Laboratory data

As measured, GaAs (pure material, approximate) is found to have an electron mobility of 0.9 m²/(V s). As measured, InP (F-43m, zincblende, carrier density below 1e15 cm-3, 77 K) is found to have an electron mobility of 6 m²/(V s). As measured, PbSe (Fm-3m, NaCl type, 77 K) is found to have an electron mobility of 3 m²/(V s). HgTe0.6Se0.4 (F-43m, polycrystal, 2.1e+17 carriers per cm³, zincblende, Hall, 77 K) was studied experimentally, and its electron mobility equals 3.04 m²/(V s). As measured, InP (F-43m, zincblende, 77 K) is found to have an electron mobility of 4 m²/(V s). Cd3As2 (2.3e+18 carriers per cm³, Hall, 300 K) was studied experimentally, and its electron mobility equals 1.28 m²/(V s). As measured, Cd0.22Hg0.78Te (4.8e+14 carriers per cm³, n-type, untreated, 77 K) is found to have an electron mobility of 14 m²/(V s). GaAs (film, n-type VPE, donors 4.33e14 cm-3, compensation 0.52, 78 K) was studied experimentally, and its electron mobility equals 10 m²/(V s). GaAs (300 K) was studied experimentally, and its electron mobility equals 0.9 m²/(V s). Ge (intrinsic) was studied experimentally, and its electron mobility equals 0.46 m²/(V s). As measured, InSb (highest recorded value, bulk, 298 K) is found to have an electron mobility of 7.7 m²/(V s). InSb (typical Hall-generator material, resistivity 6e-5 ohm m, Hall) was studied experimentally, and its electron mobility equals 4 m²/(V s).